Laboratory data

Experiments find that Fe2O3 (R-3c, hematite, relative to alpha-Fe at 293 K; natural hematite in weathered trachyte, for Fe, 293 K) has an isomer shift of 0.375 mm/s.
Experiment gives Sm2O3 (152Sm 122 keV line, relative to 152Eu in CaF2 source, for Sm, 4.2 K) an isomer shift of 1.65 mm/s.